| compound | unit cell, measured |
|---|---|
| TlClO4 (H0_5 type (cubic), 553 K) | a = 7.67 Å |
| NdAl3(BO3)4 (R32, huntite type) | a = 9.341 Å, c = 7.307 Å |